Measurements on GaP (F-43m, zincblende) yield a stacking-fault energy of 0.041 J/m².